Experimental results

- Bi0.51Pb0.49Ni0.255Ti0.745O3 (ceramic, approximate, at morphotropic phase boundary, 298 K): piezoelectric coefficient d33 (measured) 260 pC/N
- Na0.46Bi0.46Ba0.08TiO3 (ceramic, 298 K): piezoelectric coefficient d33 (measured) 122 pC/N